Reported measurements

- Np(BH4)4 (tetragonal): density (lab-measured) 2.21 g/cm³
- RhGe (orthorhombic): density (lab-measured) 9.7 g/cm³
- Al2O3 (corundum (ruby)): density (lab-measured) 4 g/cm³
- EuSO4 (Pnma, BaSO4 type): density (lab-measured) 5.409 g/cm³
- BeF2 (amorphous, glass): density (lab-measured) 1.99 g/cm³
- SiC (whiskers, 0.1-1 um diameter): density (lab-measured) 3.2 g/cm³
- Fe0.507Co0.099Ni0.391Mn0.003: density (lab-measured) 8.31 g/cm³
- Cd3As2 (P42/nmc, D5_9): density (lab-measured) 6.25 g/cm³
- OsS2: density (lab-measured) 9.47 g/cm³
- Ta2O5 (rhombic): density (lab-measured) 8.2 g/cm³
- Ca(NO2)2(H2O)4 (273 K): density (lab-measured) 1.674 g/cm³
- Zn5(OH)8Cl2(H2O) (R-3m, simonkolleite, X-ray density): density (lab-measured) 3.35 g/cm³
- Ca3N2 (β, pseudohexagonal, theoretical density): density (lab-measured) 2.67 g/cm³
- NaAlSi2O6 (jadeite, specific gravity of mineral): density (lab-measured) 3.3 g/cm³
- NdB6 (nominal MB6, borothermal reduction): density (lab-measured) 4.94 g/cm³
- Ca2SiO4 (belite, orthorhombic, less dense of two orthorhombic forms): density (lab-measured) 2.97 g/cm³